Laboratory data

| compound | ordered moment [μB], experimental |
|---|---|
| CeRh2Si2 (for Ce) | 1.5 |
| YCrO3 (orthorhombic perovskite, for Cr) | 3 |
| Mn0.33NbS2 (P6322, for Mn, 4.2 K) | 4 |
| Tb3Fe5O12 (garnet, sites C1 and C'1 equal, for Tb, 283 K) | 1.15 |
| TmFeO3 (distorted perovskite, low-temperature saturated moment, for Tm) | 0.09 |
| FeOF (tetragonal, for Fe) | 4.8 |
| GdMn2O5 (Gd1/Gd2 sites, scaled to assumed Mn moments of 3 and 4 muB, for Gd, 5 K) | 5.14 |
| Mn2As (P4/nmm, tetragonal, Mn II site, for Mn, 290 K) | 3.5 |